Measured properties

Researchers measured Cu2CdGeS4 (orthorhombic) and found that its unit cell is b = 6.549 Å.